Measured properties

CaTiOSiO4 (titanite) | measured | unit cell a = 6.55 Å, b = 8.7 Å, c = 7.43 Å
Mn3P (I-4, Fe3P type) | measured | unit cell c = 4.57 Å
ZnTm2S4 (Er2MnS4 type) | measured | unit cell a = 7.734 Å, b = 13.227 Å, c = 6.263 Å
Mn2N0.86 (P6322, hexagonal) | measured | unit cell a = 4.892 Å, c = 4.554 Å
SmS (film, semiconducting phase, unimplanted part of P-implanted film) | measured | unit cell a = 5.94 Å
AgZn (Pm-3m, CsCl type) | measured | unit cell a = 3.156 Å
Os2Zr (P63/mmc, C14) | measured | unit cell a = 5.219 Å, c = 8.538 Å
Ga6SnTe10 (rhombohedral) | measured | unit cell c = 17.678 Å
Co3Ta (α cP4) | measured | unit cell a = 3.61 Å
LaAlO3 (cubic, cubic or pseudo-cubic cell) | measured | unit cell a = 3.792 Å
Yb0.6Ca0.4Ba1.6Sr0.4Cu3O6.01 (polycrystal, tetragonal RE-123 structure) | measured | unit cell a = 3.841 Å, c = 11.713 Å
Cu2S (chalcocite, monoclinic) | measured | unit cell a = 15.22 Å, b = 11.88 Å, c = 13.48 Å
Na3KAl4Si4O16 (P63, nepheline) | measured | unit cell a = 9.989 Å, c = 8.38 Å
SrFCl (P4/nmm, PbFCl type) | measured | unit cell a = 4.129 Å
Sc1.584Mn0.416O3 (cubic, solid solution, 20.8 mol% Mn2O3) | measured | unit cell a = 9.78 Å
Na7Pa6F31 (R-3, Na7Zr6F31 type, rhombohedral, hexagonal axes, along a) | measured | unit cell a = 14.81 Å
CuHg2S2Cl (tetragonal) | measured | unit cell a = 26.444 Å, c = 4.092 Å
CuAlS2 (I-42d, chalcopyrite) | measured | unit cell a = 5.334 Å, c = 10.444 Å
Ga7.7Mn2.3 (φ, Hg4Ni type) | measured | unit cell a = 5.597 Å
IrB1.5 (monoclinic, approximate composition) | measured | unit cell b = 2.91 Å, c = 6.099 Å
Mg10Si3O14(OH)4 (powder, superhydrous phase B, 300 K) | measured | unit cell c = 8.739 Å
CaAl2Si2O8 (anorthite, triclinic, synthetic, devitrified glass, long anneal) | measured | unit cell a = 8.183 Å, b = 12.873 Å, c = 14.173 Å
C60 (R-3m, powder, rhombohedral polymerized (pC60), hexagonal axes, quenched from 5 GPa and 800 C, measured at ambient pressure) | measured | unit cell a = 9.22 Å, c = 24.6 Å
LiAlSi2O6(H2O) (bikitaite, monoclinic) | measured | unit cell a = 8.611 Å, b = 4.96 Å, c = 7.61 Å